compound	linear thermal expansion coefficient (lab-measured) [10⁻⁶/K]
LiB3O5 (minimum principal value, strongly anisotropic)	-71
Lu (P63/mmc, hcp, 673 K)	12.5
Co (hcp, 294 K)	12.1
Al (293 K)	22.4
BaB6 (Pm-3m, CaB6 type, mean coefficient)	6.8
Ti (hexagonal, in the basal plane, 298 K)	9.5
SiC (F-43m, 3C)	3.7
C (Fd-3m, diamond, natural diamond, 1000 K)	4.4
ZrZn2 (polycrystal, 29.7 K)	1.67
Pd (1073 K)	12.3
Cu (polycrystal, commercially pure C1100, 293 to 573 K)	17.7
W (bcc, 294 K)	3.96
SiC	4.36
TiB2 (ceramic)	7.2
Fe (commercial ingot iron, typical value)	12.2
Be (polycrystal, hot-pressed mirror blank)	11.4
SmBaCo2O5 (ceramic, in air, oxygen content 5+delta, 573 to 1073 K)	22.8
ZnO (P63mc, wurtzite)	6.77
CeO2	12.42
Al0.2Ga0.8PO4 (low cristobalite, orthorhombic, mean below transition to cubic phase, along a)	18.8
KH2PO4 (tetragonal, along c, 223 to 323 K)	44
Al2O3 (ceramic, corundum, sintered)	6.5
LaNbO4 (I41/a, scheelite, undoped, on cooling, 773 to 1273 K)	8.4
V (373 to 1273 K)	10.9